Experiment gives BaO (298 K) a heat capacity of 45.3 J/(mol K).

Experiment gives Sn (white tin, 298 K) a heat capacity of 26.3 J/(mol K).

Experiments find that CaCl2(H2O)6 has a heat capacity of 322.1 J/(mol K).

Experiments find that VC (298.16 K) has a heat capacity of 33.34 J/(mol K).